## Si (Fd-3m, diamond, lightly doped, along [111], 300 K)
Measured results
Young's modulus: 190 GPa